composition, source, resistivity [μΩ cm]
"Al0.998Cu0.002 (polycrystal, solid solution, quenched from 500 C solution treatment, 293 K)", measured, 2.84
W (293 K), measured, 5
Mg (printed as conductivity), measured, 4.55
"Dy (electrical conductivity, 298 K)", measured, 90.9
"Cu9Al4 (γ2, body-centred cubic, 293 K)", measured, 21
"Re (electrical conductivity, 298 K)", measured, 19.6
"Pt (annealed at 1000 C, 1473 K)", measured, 48.8
"(Ca80Al20)99.65Au0.35 (amorphous, metallic glass)", measured, 133
"Pr (residual resistivity subtracted, 80 K)", measured, 23
Ti2AlC0.5N0.5 (300 K), measured, 43
"Ni0.82Fe0.18 (film, 108 nm thick, on glass, 300 K)", measured, 17.9
"TaB2 (probably sintered sample, 298 K)", measured, 14